{"formula": "Ag2S", "source": "measured", "band gap [eV]": 1.14}